Laboratory data

composition, source, bulk modulus [GPa]
"PrRu4Sb12 (Im-3, filled skutterudite)", measured, 111
V (298 K), measured, 160.83
LiF, measured, 62.06
Si (isothermal), measured, 98.8
"Na0.7WO3 (cubic, adiabatic, from single-crystal elastic constants, 436 K)", measured, 139
"CaF2 (Fm-3m, fluorite)", measured, 83
"Ca2MgSi2O7 (powder, akermanite, normal (N) structure, zero-pressure value from Birch-Murnaghan fit to high-pressure N structure, K' = 4)", measured, 93.5
SiO2 (amorphous), measured, 36.1
UO2, measured, 212.7
YZn, measured, 62
"Mg0.897Si0.897Al0.206O3 (perovskite, K' fixed at 4)", measured, 232
CoBr2, measured, 24.9
"MgCO3 (R-3c, magnesite)", measured, 103
MgB2, measured, 151
TlBr, measured, 22.4
YbInCu4 (300 K), measured, 100
PuSe, measured, 98
"RbIn(SO4)2(H2O)12 (alum, from single-crystal elastic constants, 298 K)", measured, 14.2
NiO, measured, 189
"Th (Fm-3m, fcc, 298 K)", measured, 58
"Al (from single-crystal elastic constants, 413.2 K)", measured, 76.8
"NaF (Birch equation fit, 300 K)", measured, 46.4
"SiO2 (P42/mnm, stishovite (rutile type), fitted with K' = 1.7)", measured, 313
"Dy (hexagonal, adiabatic, from single-crystal elastic constants, Voigt average, 698 K)", measured, 39
"Fe2SiO4 (isothermal, 600 K)", measured, 129
TiO2 (rutile), measured, 210
"Fe2SiO4 (Fd-3m, spinel (ringwoodite), anhydrous, K' fixed at 4.8)", measured, 207
"Rb (Im-3m, bcc)", measured, 3.14
Sn, measured, 54.2
"SiC (P63mc, 6H, pressure derivative fixed at 4)", measured, 230.2
LiBr, measured, 25.4
"Mg (polycrystal, 293 K)", measured, 33.2